Measured properties

Experiment gives GaSb (direct, 300 K) a band gap of 0.73 eV. Experiments find that SiSn2S4 (monoclinic) has a band gap of 2.0 eV. Experiments find that GaAs0.6P0.4 (direct) has a band gap of 1.91 eV. Experiment gives C (Fd-3m, diamond) a band gap of 5.41 eV. Experiment gives MgYb2S4 (cubic) a band gap of 2.5 eV. Experiments find that ZnSe (bulk) has a band gap of 2.7 eV. Experiment gives In0.16Ga0.84As (film) a band gap of 1.2 eV. Experiment gives Cu2ZnSiTe4 (tetragonal) a band gap of 1.47 eV. Experiments find that LaCuOTe (P4/nmm, bulk sample, 298 K) has a band gap of 2.31 eV. Experiments find that GaAs (p-type layer, from band diagram) has a band gap of 1.42 eV. Experiments find that NbS3 (type II, Peierls (CDW) gap 2Δ, below the Peierls transition, resistivity) has a band gap of 0.38 eV. Experiments find that PbS (Fm-3m, rock salt, bulk) has a band gap of 0.29 eV. Experiments find that SiO2 (amorphous, film, thermally grown, approximate) has a band gap of 9.0 eV. Experiment gives SiC (β (cubic), indirect) a band gap of 2.2 eV. Experiments find that Si (Fd-3m, diamond, indirect, 0 K) has a band gap of 1.16 eV. Experiment gives CsI a band gap of 6.2 eV.